Reported measurements

compound	grain-boundary energy (experimental) [J/m²]
Mo (polycrystal, average high-angle boundaries, 2623 K)	0.575
Fe (polycrystal, γ, average high-angle boundaries, 1623 K)	0.756
Cu (polycrystal, average over grain boundaries, mean of four measurements)	0.55
Au0.6Cu0.4 (polycrystal, average high-angle boundary, free energy, 1123 K)	0.31
Se (polycrystal, grain-boundary excess enthalpy, nanocrystalline, 8.6 nm grains, crystallised from amorphous)	0.27
Fe (general grain boundary, not twin)	0.78
Au	0.4
Cu (fcc, coherent twin boundary, 1073 K)	0.024
Zn (grain boundary, generally at elevated temperature)	0.34
Ni0.78Cr0.22 (polycrystal, average high-angle boundaries, 1333 K)	0.756
Cu (polycrystal, nonspecial (random) boundaries, 1303 K)	0.55
Al (average over unspecified grain boundaries, 723 K)	0.33
Fe0.9991P0.0009 (polycrystal, δ, average high-angle boundary, free energy, 1723 K)	0.2
W (2273 K)	1.08
Cu (polycrystal, nonspecial (random) boundaries, 1073 K)	0.6
Cu (grain boundary)	0.625
Cu (disordered grain boundary)	0.646
Ni (general grain boundary, generally at elevated temperature)	0.866
W (polycrystal, average high-angle boundary, free energy, 2273 K)	1.08
Ni0.78Cr0.22 (fcc, coherent twin boundary, 1333 K)	0.019
Au (directly observed, 1123 K)	0.37
Pt (general grain boundary)	1
Al	0.325
Au (1123 K)	0.37
Cu (non-coherent twin boundary)	0.498
Al (general grain boundary)	0.325
Fe (polycrystal, γ, high-angle, 1373 K)	0.79
Al (general grain boundary)	0.32